Experimental results

| composition | cohesive energy [kJ/mol], experimental |
|---|---|
| Al (standard atomisation enthalpy at 298 K, 298 K) | 330 |
| Ba (Im-3m, bcc, standard enthalpy of atomisation) | 174.6 |
| AgI (298 K) | 453.23 |
| Rb (standard enthalpy of atomization at 25 C, most stable form, 298 K) | 82 |
| Li (standard enthalpy of atomisation at 298 K, 298 K) | 161 |
| P | 332.2 |
| W (enthalpy of atomization at 298 K, 298 K) | 849.4 |
| Nd (sublimation enthalpy at 298 K, 298 K) | 323.6 |